By experiment, one obtains for Nb (Im-3m, A2, 293 K) a resistivity of 12.7 μΩ cm.